Si2Te3 (P31c, hexagonal) was studied experimentally, and its band gap equals 1.89 eV.
CdSe (film, thin cap layer on quantum well structure, contactless electroreflectance, 298 K) was studied experimentally, and its band gap equals 1.7 eV.
Cu3AsS3 was studied experimentally, and its band gap equals 1.0 eV.
B (R-3m, α (rhombohedral)) was studied experimentally, and its band gap equals 2.0 eV.
InLa3Sn0.5S7 (hexagonal) was studied experimentally, and its band gap equals 1.45 eV.
As measured, GaSb (cubic, direct, 300 K) is found to have a band gap of 0.75 eV.
As measured, Zn0.77Mg0.23O (film, approximate value) is found to have a band gap of 3.6 eV.
As measured, Pb0.95Sn0.05Te (direct, 77 K) is found to have a band gap of 0.2 eV.
As measured, KCl (approximate) is found to have a band gap of 8.5 eV.
Cr2O3 was studied experimentally, and its band gap equals 3.7 eV.
AlP (F-43m, zincblende, optical transmission, 0 K) was studied experimentally, and its band gap equals 2.52 eV.
ZnO (P63mc, film, wurtzite, spin-coated, annealed at 500 C in O2) was studied experimentally, and its band gap equals 3.18 eV.
CdTe (bulk) was studied experimentally, and its band gap equals 1.56 eV.
As measured, PtAs2 (polycrystal, thermal gap, approximate, sintered sample, resistivity vs temperature) is found to have a band gap of 0.5 eV.
CuInS2 (I-42d, roquesite, direct, electroreflectance, 300 K) was studied experimentally, and its band gap equals 1.53 eV.
ZnS (rounded value) was studied experimentally, and its band gap equals 4.0 eV.